Researchers measured YBa2Cu3O7 (bulk melt textured, oxygen content 7-delta) and found that its superconducting temperature is 93 K.

When Au2Bi is measured, the superconducting temperature is 1.92 K.

When Na0.2Ba5.6Si46 (Pm-3n, powder, Si46 clathrate) is measured, the superconducting temperature is 3.5 K.

Researchers measured LiMo6Se8 and found that its superconducting temperature is 3.94 K.

When YRu4B4 (tI72 (LuRu4B4 type)) is measured, the superconducting temperature is 1.4 K.

When La3Se4 (read from a figure) is measured, the superconducting temperature is 7.6 K.

Researchers measured Tl2Ba2Ca3Cu4O12 (2234, onset) and found that its superconducting temperature is 116 K.

Researchers measured HgBa2Ca2Cu3O8.37 (optimum oxygen doping) and found that its superconducting temperature is 134 K.